{"formula": "Sm2Fe17C2.2 (298 K)", "source": "measured", "saturation magnetisation [T]": 1.4}
{"formula": "Y3Fe3.55Sc0.25Ga1.2O12 (film)", "source": "measured", "saturation magnetisation [T]": 0.018}
{"formula": "BaCo2Fe16O27 (W-type hexaferrite, 300 K)", "source": "measured", "saturation magnetisation [T]": 0.43}
{"formula": "Fe0.65Co0.35 (maximum of Fe-Co system, Co content approximate)", "source": "measured", "saturation magnetisation [T]": 2.4}
{"formula": "Lu2Co17 (P63/mmc, Th2Ni17 type, 4.2 K)", "source": "measured", "saturation magnetisation [T]": 1.3}
{"formula": "CrO2 (P42/mnm, rutile, 293 K)", "source": "measured", "saturation magnetisation [T]": 0.65}
{"formula": "Fe0.879Si0.121 (polycrystal, rapidly quenched, Fe-6.5 wt% Si)", "source": "measured", "saturation magnetisation [T]": 1.8}
{"formula": "Yb2.9Pr0.1Fe4Ga1O12 (film, garnet, epitaxial on (111) GGG, nominal composition)", "source": "measured", "saturation magnetisation [T]": 0.025}